As measured, WO2.72 (monoclinic) is found to have a density of 7.96 g/cm³.
As measured, Ru2Ge3 (Pbcn, orthorhombic) is found to have a density of 9.23 g/cm³.
KGe (cubic) was studied experimentally, and its density equals 2.78 g/cm³.
As measured, V (given as specific gravity) is found to have a density of 5.96 g/cm³.
As measured, MoS2 is found to have a density of 5.024 g/cm³.
As measured, AgLuSe2 (orthorhombic, AgErSe2 type) is found to have a density of 7.64 g/cm³.
Fe0.966Si0.034 was studied experimentally, and its density equals 7.75 g/cm³.
As measured, C (Fd-3m, diamond) is found to have a density of 3.51 g/cm³.
As measured, SrPuO4 (rhombohedral) is found to have a density of 7.72 g/cm³.
Ru was studied experimentally, and its density equals 12.25 g/cm³.
MgCl2 (hexagonal, calculated from X-ray cell) was studied experimentally, and its density equals 2.333 g/cm³.
Ag4HgGe2S7 (monoclinic) was studied experimentally, and its density equals 5.321 g/cm³.
Ca(UO2)2(SiO3(OH))2(H2O)5 (uranophane-beta) was studied experimentally, and its density equals 3.9 g/cm³.
As measured, AcBr3 (298 K) is found to have a density of 5.85 g/cm³.
Fe0.406Ni0.594 was studied experimentally, and its density equals 8.362 g/cm³.
As measured, SrZn(SeO3)2 (monoclinic, calculated from X-ray cell) is found to have a density of 4.35 g/cm³.